Measured properties

Experiments find that ZrW2O8 (298 to 396 K) has a linear thermal expansion coefficient of -10.2 10⁻⁶/K.
Experiment gives LiH (900 K) a linear thermal expansion coefficient of 73.5 10⁻⁶/K.
Experiment gives Pd (283 K) a linear thermal expansion coefficient of 11.78 10⁻⁶/K.
Experiment gives Cu (293 to 1357 K) a linear thermal expansion coefficient of 22.7 10⁻⁶/K.